Laboratory data

In the laboratory, Fe4(PO4)3(OH)3(H2O)12 (cacoxenite, Hellertown natural mineral) shows a density of 2.26 g/cm³. In the laboratory, LiAlSi4O10 (petalite, natural crystal) shows a density of 2.418 g/cm³.